Experimental results

When Hf0.9Y0.2O2.1 (Fm-3m, fluorite, adiabatic, from single-crystal constants, 298 K) is measured, the bulk modulus is 226.3 GPa.
When (NO)NO3 (Pna21, ionic nitrosonium nitrate, orthorhombic, Birch-Murnaghan fit, extrapolated to zero pressure, 298 K) is measured, the bulk modulus is 45.2 GPa.
When CoO (polycrystal, 298 K) is measured, the bulk modulus is 185 GPa.
Researchers measured Dy and found that its bulk modulus is 40.5 GPa.
Researchers measured GaP (293 K) and found that its bulk modulus is 88 GPa.
Researchers measured H2O (ice I, isothermal) and found that its bulk modulus is 9.2 GPa.
When TiC (polycrystal, cubic, isotropic average from single-crystal data, 293 K) is measured, the bulk modulus is 242 GPa.
Researchers measured Eu3S4 and found that its bulk modulus is 92 GPa.
Researchers measured C (amorphous, film, ta-C, tetrahedral amorphous carbon, 88% sp3, hydrogen-free) and found that its bulk modulus is 334 GPa.
When Mo (Im-3m, bcc, 298 K) is measured, the bulk modulus is 273 GPa.
When Ni (polycrystal, fcc) is measured, the bulk modulus is 183 GPa.
When Sr is measured, the bulk modulus is 11.7 GPa.